Laboratory data

composition	refractive index (measured)
Mg4.2Fe2.8Si8O22(OH)2 (at 589 nm, cummingtonite, monoclinic, middle principal value)	1.647